| Compound | E_g (eV) |
|---|---|
| IrGe | 0 |
| Tl2GeS3 | 2.3 |